Laboratory data

Measurements on MoS2 yield a unit cell of a = 3.15 Å.
By experiment, one obtains for Cu4SnS6 (erazoite, trigonal, natural mineral) a unit cell of a = 3.76 Å, c = 32.91 Å.
By experiment, one obtains for Al4.64Si1.36O9.68 (mullite) a unit cell of a = 7.56 Å, b = 7.69 Å, c = 2.88 Å.
By experiment, one obtains for ErFeO3 (orthorhombic perovskite) a unit cell of a = 5.26 Å, b = 5.58 Å, c = 7.59 Å.
By experiment, one obtains for NdTl(PO3)4 (type IV) a unit cell of a = 10.44 Å, c = 11.01 Å.
Measurements on Ga2InPS3 (polycrystal, cubic) yield a unit cell of a = 5.37 Å.
By experiment, one obtains for PbTiO3 (powder, tetragonal perovskite, 298 K) a unit cell of a = 3.9 Å, c = 4.14 Å.
Measurements on Pt (fcc) yield a unit cell of a = 3.92 Å.
Measurements on Zn2GaTe3Cl (cubic) yield a unit cell of a = 6.03 Å.
Measurements on Rb2Zn(H2O)6(SeO4)2 (monoclinic) yield a unit cell of a = 9.35 Å, b = 12.63 Å, c = 6.36 Å.
By experiment, one obtains for AmOCl a unit cell of a = 4 Å.
By experiment, one obtains for Pb5Sb4S11 (α, monoclinic) a unit cell of a = 21.6 Å, b = 23.5 Å, c = 8.1 Å.
Measurements on Rb2TbO3 (powder, low-temperature, Cs2PbO3 type) yield a unit cell of a = 10.91 Å, b = 7.39 Å, c = 6.1 Å.
By experiment, one obtains for Ca (Fm-3m, α (fcc), electrolytic) a unit cell of a = 5.58 Å.
Measurements on Mg2NiH4 (monoclinic, low-temperature form, below 250 C) yield a unit cell of a = 6.5 Å, b = 6.41 Å, c = 6.6 Å.
By experiment, one obtains for Cu3(CO3)2(OH)2 (azurite) a unit cell of a = 4.97 Å, b = 5.84 Å, c = 10.29 Å.